Reported measurements

| compound | melting point [°C], experimental |
|---|---|
| GeO2 (hexagonal, α-quartz type) | 1116 |
| Ag2V4O11 | 532 |